Laboratory data

formula & method & isomer shift [mm/s] \\
\hline
FeS2 (Pa-3, powder, pyrite, relative to alpha-Fe; inclusions in alabandite ore, for Fe, 298 K) & experiment & 0.314 \\